Measured properties

compound, source, density [g/cm³]
"PbFCl (P4/nmm, matlockite, specific gravity of mineral, 298 K)", measured, 7.12
"CaTiO3 (perovskite, synthetic)", measured, 4.05
Os3Be17, measured, 6.586
"SiC (black abrasive grain, 98.7% SiC)", measured, 3.211
"Se (P21/c, monoclinic α)", measured, 4.44
"Pd40Cu30Ni10P20 (amorphous, bulk metallic glass)", measured, 9.28
"Ca3V8O22(H2O)15 (I41/amd, sherwoodite)", measured, 2.8
"NaBO2 (hexagonal, 293 K)", measured, 2.46